Reported measurements

[experimental] Be(OH)2 (printed as specific gravity): density = 1.91 g/cm³
[experimental] BeAl2O4 (chrysoberyl, 298 K): density = 3.76 g/cm³